Experimental results

When Cu2HgI4 (F-43m, zincblende, high-temperature form, cations randomly distributed) is measured, the unit cell is a = 6.1 Å.

Researchers measured SiC (α (hexagonal)) and found that its unit cell is a = 3.08 Å.

Researchers measured TiN0.59 (Fm-3m, rock-salt (NaCl type), 37.1 at.% N, 298 K) and found that its unit cell is a = 4.22 Å.

Researchers measured NaOH(H2O)1 (orthorhombic) and found that its unit cell is a = 6.21 Å, b = 11.72 Å, c = 6.05 Å.

Researchers measured HgTe (300 K) and found that its unit cell is a = 6.43 Å.

Researchers measured Rb4Ge4Se12 and found that its unit cell is a = 14.87 Å, b = 13.8 Å, c = 12.45 Å.

When TlFe3(SO4)2(OH)6 (dorallcharite, synthetic) is measured, the unit cell is a = 7.33 Å.

Researchers measured Ba3P4O13 (low-temperature form) and found that its unit cell is a = 7.24 Å, b = 8.01 Å, c = 5.69 Å.